Values from experiment

Experiment gives PbB4O7 (constant value given for the temperature range, 289 to 371 K) a heat capacity of 41.4 cal/(mol K).
Experiment gives HgS (black, 298 K) a heat capacity of 11.1 cal/(mol K).
Experiment gives EuCl3(H2O)6 (298 K) a heat capacity of 87.7 cal/(mol K).
Experiment gives MgF2 (298.15 K) a heat capacity of 14.63 cal/(mol K).
Experiments find that Ho (P63/mmc, hcp, 298 K) has a heat capacity of 6.83 cal/(mol K).
Experiment gives BeAl2O4 (constant value given for the range, 273 to 373 K) a heat capacity of 25.4 cal/(mol K).
Experiments find that MnO2 (298 K) has a heat capacity of 12.91 cal/(mol K).
Experiments find that MgMoO4 (298 K) has a heat capacity of 26.57 cal/(mol K).
Experiment gives KAl(SO4)2 (298 K) a heat capacity of 46.12 cal/(mol K).
Experiment gives Se (hexagonal, grey, 298 K) a heat capacity of 6.065 cal/(mol K).
Experiments find that Fe5Si3 (η, 293 K) has a heat capacity of 47.7 cal/(mol K).
Experiment gives K3Co(CN)6 (298 K) a heat capacity of 73.65 cal/(mol K).
Experiment gives Mn2O3 (298 K) a heat capacity of 25 cal/(mol K).
Experiment gives Mn (α, 300 K) a heat capacity of 6 cal/(mol K).
Experiments find that Co (α, 298.16 K) has a heat capacity of 6 cal/(mol K).
Experiments find that SrAl2O4 (SOL-A, 298 K) has a heat capacity of 28.449 cal/(mol K).
Experiment gives CuFeS2 (298 K) a heat capacity of 23.099 cal/(mol K).
Experiments find that Ni (Fm-3m, fcc) has a heat capacity of 5.95 cal/(mol K).
Experiments find that Co(NH3)6Cl3 (298 K) has a heat capacity of 76.6 cal/(mol K).
Experiments find that Al2O3(SiO2)2(H2O)2 (kaolinite tabulated separately, 298 K) has a heat capacity of 59.141 cal/(mol K).
Experiments find that Gd2O3 (monoclinic, 298 K) has a heat capacity of 25.5 cal/(mol K).